Researchers measured Ti2AlC0.5N0.5 (MAX phase, hexagonal) and found that its Poisson's ratio is 0.18.

Researchers measured Cu (soft, 293 K) and found that its Poisson's ratio is 0.35.